Values from experiment

In the laboratory, Si (donor, interstitial, for Cr, 298 K) shows a defect level below the conduction band of 0.22 eV. In the laboratory, Ge (donor, for Li) shows a defect level below the conduction band of 0.0099 eV. According to lab measurements, Si (double donor, deeper level, approximate, Czochralski Si after hydrogen plasma, for oxygen-related thermal double donor) has a defect level below the conduction band of 0.15 eV. According to lab measurements, Si (acceptor, probably interstitial, for Ta) has a defect level below the conduction band of 0.22 eV. In the laboratory, Si (Er implanted, no O co-implant, for Er-defect complex) shows a defect level below the conduction band of 0.2 eV. In the laboratory, ZnS (2+ ground state, optical photoionization threshold, for Eu, 298 K) shows a defect level below the conduction band of 2.2 eV. In the laboratory, Si (acceptor, 0/- transition, for vacancy-oxygen pair) shows a defect level below the conduction band of 0.17 eV. According to lab measurements, InP (deep acceptor, for Fe) has a defect level below the conduction band of 0.66 eV. In the laboratory, Si (A-centre, electron irradiated, for oxygen-vacancy pair) shows a defect level below the conduction band of 0.17 eV. In the laboratory, Si (acceptor, irradiated bulk Si, for C interstitial-C substitutional pair) shows a defect level below the conduction band of 0.17 eV. According to lab measurements, SiC (6H, donor, activation energy, for N) has a defect level below the conduction band of 0.095 eV. In the laboratory, BN (P63/mmc, film, hexagonal, donor, measured above 700 K, for Si) shows a defect level below the conduction band of 1.2 eV. In the laboratory, Si (n-type, for Mo) shows a defect level below the conduction band of 0.26 eV. According to lab measurements, Si (donor, ground state, for Bi) has a defect level below the conduction band of 0.069 eV. In the laboratory, Si (donor, CH complex (E3, E90), approximate value, for carbon-hydrogen complex) shows a defect level below the conduction band of 0.16 eV. According to lab measurements, ZnO (donor, for Zn interstitial, 298 K) has a defect level below the conduction band of 0.46 eV. In the laboratory, GaAs (donor, low concentration, for S) shows a defect level below the conduction band of 0.006 eV. According to lab measurements, GaP (donor, for Si) has a defect level below the conduction band of 0.082 eV. According to lab measurements, Si (donor, for Bi, 300 K) has a defect level below the conduction band of 0.067 eV. According to lab measurements, InP (donor, isolated substitutional, for Au) has a defect level below the conduction band of 0.55 eV. In the laboratory, InP (acceptor, Cr3+/Cr2+, for Cr) shows a defect level below the conduction band of 0.39 eV. In the laboratory, Si (for Cd) shows a defect level below the conduction band of 0.45 eV. In the laboratory, Si (donor (0/+), tentative assignment, for interstitial Ti-H complex) shows a defect level below the conduction band of 0.34 eV. According to lab measurements, Si (localized state of isolated stacking faults, for stacking fault) has a defect level below the conduction band of 0.1 eV.